Experimental results

Q: What Néel temperature has been measured for Mn0.93Li0.07Se?
A: 73 K.

Q: What Néel temperature has been measured for CeTe (Fm-3m, NaCl structure)?
A: 2.4 K.

Task: give the experimental result for KMnF3.
Answer: Néel temperature 88 K

Task: give the experimental result for NH4MnCl3.
Answer: Néel temperature 100 K

Task: give the experimental result for SmTiO3 (G-type).
Answer: Néel temperature 54 K

Q: What Néel temperature has been measured for YbAl0.6Mn0.4B4 (α, antiferromagnetic order assumed from specific-heat peak)?
A: 9.7 K.

Task: give the experimental result for FeAsO4(H2O)2.
Answer: Néel temperature 16 K

Q: What Néel temperature has been measured for Bi2Fe4O9?
A: 240 K.

Q: What Néel temperature has been measured for ErBa2Cu3O6.9 (rare-earth ordering, oxygen-rich, oxygen deficiency about 0.1)?
A: 0.6 K.

Q: What Néel temperature has been measured for CeCu2Ge2 (I4/mmm, ThCr2Si2 type)?
A: 4 K.

Q: What Néel temperature has been measured for Gd0.5Nd0.5?
A: 100 K.

Task: give the experimental result for HoNiO3 (perovskite).
Answer: Néel temperature 148 K

Task: give the experimental result for CaFeO3 (GdFeO3 type, helical spin structure).
Answer: Néel temperature 125 K

Q: What Néel temperature has been measured for MnS (α)?
A: 152 K.

Task: give the experimental result for EuTiO3 (under compressive strain).
Answer: Néel temperature 5.3 K

Q: What Néel temperature has been measured for Ca0.4Pr0.6MnO3 (ceramic)?
A: 160 K.

Task: give the experimental result for Nd0.5Sr0.5MnO3 (antiferromagnetic charge-ordering transition from ferromagnetic phase).
Answer: Néel temperature 152 K

Task: give the experimental result for YbCuGe.
Answer: Néel temperature 4.2 K

Task: give the experimental result for YBa2Cu3O6.15.
Answer: Néel temperature 400 K

Q: What Néel temperature has been measured for CsCoCl3 (P63/mmc, ferrimagnetic below 9.2 K)?
A: 21 K.

Task: give the experimental result for CsMnBr3 (P63/mmc, three-dimensional ordering of quasi-one-dimensional chains).
Answer: Néel temperature 8.3 K

Q: What Néel temperature has been measured for NpFe2Ge2 (I4/mmm, ThCr2Si2 type)?
A: 28 K.

Task: give the experimental result for PrCo2Ge2.
Answer: Néel temperature 28 K

Q: What Néel temperature has been measured for Cr2O3 (crystal No. 1)?
A: 308 K.

Q: What Néel temperature has been measured for YbMn2O5?
A: 46 K.

Task: give the experimental result for SmFeO3 (orthoferrite).
Answer: Néel temperature 674 K

Task: give the experimental result for PrNi2B2C.
Answer: Néel temperature 4 K

Task: give the experimental result for UP0.75Se0.25 (approximate value).
Answer: Néel temperature 100 K

Task: give the experimental result for NiS (P63/mmc, NiAs type, approximate, sample dependent, first-order transition to paramagnetic metal).
Answer: Néel temperature 240 K

Q: What Néel temperature has been measured for KFeF4?
A: 142 K.

Task: give the experimental result for Dy.
Answer: Néel temperature 178 K

Task: give the experimental result for CeCoGe2.2Si0.8 (I4mm, polycrystal, BaNiSn3 type, in 0.1 T).
Answer: Néel temperature 4 K